Band gap
- Yb2S3: 2.38 eV
- Na8Pb2(Ge2S6)2: 2.43 eV